BaSi₂O₂N₂
Band gap: 6.6 eV

URu₂Si₂
Band gap: 0 eV